Experimental results

GaAs (along [001], 300 K) was studied experimentally, and its longitudinal speed of sound equals 4.7 km/s. As measured, SiO2 (stishovite, isotropic average from elastic moduli, 298 K) is found to have a longitudinal speed of sound of 12 km/s. As measured, NH4Al(SO4)2(H2O)12 (Hill average of single-crystal constants, 298 K) is found to have a longitudinal speed of sound of 4 km/s. As measured, MgO (Fm-3m, rock salt, Hill average from single-crystal constants, 298 K) is found to have a longitudinal speed of sound of 9.7 km/s. As measured, Mg2SiO4 (Pnma, polycrystal, olivine structure, bulk density 3.164 g/cm3) is found to have a longitudinal speed of sound of 8.5 km/s. As measured, Fe is found to have a longitudinal speed of sound of 5.9 km/s. As measured, GaAs (acoustic velocity for backward Brillouin scattering) is found to have a longitudinal speed of sound of 5.2 km/s. PbMoO4 (I41/a, quasi-longitudinal mode polarized in (001) plane) was studied experimentally, and its longitudinal speed of sound equals 4.3 km/s. As measured, Al (polycrystal, A-95 commercial-purity aluminium) is found to have a longitudinal speed of sound of 6.4 km/s. As measured, CaCO3 (calcite) is found to have a longitudinal speed of sound of 6.4 km/s. As measured, NaCl (halite, isotropic polycrystal average) is found to have a longitudinal speed of sound of 4.5 km/s. As measured, ZnS (α, along [001]) is found to have a longitudinal speed of sound of 5.8 km/s.